Values from experiment

compound	ferroelectric Curie temperature (measured) [°C]
BaTiO3 (perovskite, tetragonal to cubic)	130
PbZr0.53Ti0.47O3 (ceramic)	360
LiNbO3	1140
LiNbO3	1210
Cd2Nb2O6S	282
PbMg0.1333Nb0.2667Zr0.25Ti0.35O3 (rhombohedral perovskite)	211
BaTiO3 (ceramic, 0.5 wt% Ho additive)	126
PbTa2O6 (orthorhombic ferroelectric)	260
Pb(NbO3)2 (approximate)	570
Ba0.89Bi0.055K0.055TiO3 (ceramic, perovskite)	160
CaBi4Ti4O15 (approximate)	790
YMnO3 (hexagonal)	1000
BaBi1.8Gd0.2Nb2O9 (ceramic)	310
BaTiO3 (tetragonal-cubic transition, approximate)	115
LiTaO3	690
Bi0.46Na0.46Ba0.08TiO3 (film, permittivity peak at 100 kHz, sol-gel film)	241